Values from experiment

When ZnO (film, oxygen-deficient ZnOx, sprayed, hydrogen treated) is measured, the electron mobility is 10 cm²/(V s). When TiO2 (P42/mnm, rutile, deduced from Seebeck data, along a, 1260 K) is measured, the electron mobility is 0.17 cm²/(V s). When GaAs (zincblende, 300 K) is measured, the electron mobility is 8000 cm²/(V s). Researchers measured Ge (intrinsic lattice mobility, 298 K) and found that its electron mobility is 3900 cm²/(V s). When PbS (300 K) is measured, the electron mobility is 550 cm²/(V s). Researchers measured In0.2Ga0.8N (film, 3e+17 carriers per cm³, n-type, MOVPE on sapphire at 800 C, 298 K) and found that its electron mobility is 116 cm²/(V s). Researchers measured CeO2 (thermally activated hopping, 1273 K) and found that its electron mobility is 0.0081 cm²/(V s). When Ga0.5In0.5As (film, ordered (GaAs)2(InAs)2 monolayer superlattice, about 0.6 um thick, on InP, Hall, 77 K) is measured, the electron mobility is 30000 cm²/(V s).